Measured properties

TaC0.91 (298 K) | lab-measured | resistivity 80 μΩ cm
Fe0.942Si0.058 | lab-measured | resistivity 45 μΩ cm